Task: give the experimental result for ZnO (film, direct, anodized film on Zn, Tauc plot from reflectance, 298 K).
Answer: optical gap 3.34 eV